Laboratory data

formula, source, linear thermal expansion coefficient [10⁻⁶/K]
"SiO2 (amorphous, 20 K)", experimental, -0.58